formula, source, Young's modulus [GPa]
Al2O3 (reinforcement fibre), experimental, 470
"Hf (P63/mmc, hcp, annealed)", experimental, 138
"Ti (annealed 24 h at 900 C, water quenched, 298 K)", experimental, 117
"MoS2 (molybdenite-2H, along c, 298 K)", experimental, 45.249
"Al (Fm-3m, fcc)", experimental, 69.14
"W (polycrystal, random orientation)", experimental, 408
Mg, experimental, 46
Sb, experimental, 78.06
Au, experimental, 71.59
"Cu50Zr50 (amorphous, metallic glass)", experimental, 85
"Si3N4 (whisker, 298 K)", experimental, 379
"Rh (polycrystal, 298 K)", experimental, 378.93
FeB, experimental, 400
"Ir (Fm-3m, fcc, approximate)", experimental, 514
Al2O3, experimental, 330
Fe (approximate typical value), experimental, 211
AlN (reinforcement filament or whisker), experimental, 345
"Ni (polycrystal, 99.9% Ni, annealed)", experimental, 200
"Si3N4 (α, whiskers)", experimental, 382.2
"Dy (P63/mmc, hcp)", experimental, 63.2
W (25 um fibre), experimental, 407
"Hg0.69Cd0.31Se (film, on GaSb (211)B substrate)", experimental, 52
FeAl (ordered bcc), experimental, 263
La1.92Ca0.08Zr2O7 (293 K), experimental, 203